Reported measurements

compound, source, superconducting temperature [K]
GdBa2Cu2.85Ni0.15O6.96, measured, 71
"TlBaSrCuO5 (1201, oxygen content nominal)", measured, 43
"FeSe (monolayer, single layer on SrTiO3, vacuum annealed, approximate gap-closing temperature)", measured, 65
SbSn, measured, 2.37